Laboratory data

[measured] SrAl4: melting point = 1040 °C
[measured] CoF2: melting point = 1130 °C
[measured] GdVO4 (I41/amd, approximate literature average): melting point = 1780 °C
[measured] Na2Cu(CN)3: melting point = 375 °C
[measured] Zn2SiO4 (willemite): melting point = 1510 °C
[measured] BiPd: melting point = 650 °C
[measured] GeSnS3 (incongruent): melting point = 613 °C
[measured] WB (β, congruent): melting point = 2660 °C
[measured] Gd2O3 (high-temperature cubic): melting point = 2410 °C
[measured] Na5Yb9F32 (congruent): melting point = 928 °C
[measured] Mg(ClO4)2(H2O)6 (in a closed tube): melting point = 193 °C
[measured] CaBAsO5 (hexagonal, incongruent): melting point = 975 °C
[measured] PBr8Cl3: melting point = 25 °C
[measured] TiO2 (P42/mnm, rutile, under O2 pressure): melting point = 1890 °C
[measured] Al (99.5% purity): melting point = 658 °C
[measured] SO2F2: melting point = -137 °C
[measured] As2O3: melting point = 314 °C
[measured] GeSe (NaCl type, incongruent): melting point = 670 °C
[measured] CaH2: melting point = 1000 °C
[measured] SmGa2S4 (congruent): melting point = 1480 °C
[measured] PbTe (cubic): melting point = 924 °C
[measured] NiB: melting point = 1020 °C
[measured] NbN: melting point = 2630 °C
[measured] TlBr0.42I0.58: melting point = 414 °C